Reported measurements

[experimental] S (rhombic, specific gravity 60/60 F, 289 K): density = 2.07 g/cm³
[experimental] SiC (ceramic, hot isostatically pressed, >99.5% SiC, zero porosity, guideline value): density = 3.21 g/cm³
[experimental] SiO2 (amorphous, vitreous, 300 K): density = 2.2 g/cm³
[experimental] Ca(La0.5Nb0.5)O3 (perovskite-type): density = 5.026 g/cm³
[experimental] Ca5(PO4)3F (P63/m, fluorapatite, calculated from X-ray cell): density = 3.201 g/cm³
[experimental] CaF2 (Fm-3m, fluorite, at STP): density = 3.179 g/cm³
[experimental] U (isotopically pure U-235 metal): density = 18.7 g/cm³
[experimental] Ag (cubic close-packed): density = 10.5 g/cm³
[experimental] Al2SiO5 (kyanite): density = 3.675 g/cm³
[experimental] KMgCl3(H2O)6 (carnallite): density = 1.604 g/cm³
[experimental] Se (α, 298 K): density = 4.39 g/cm³
[experimental] Ba(NbO3)2: density = 5.44 g/cm³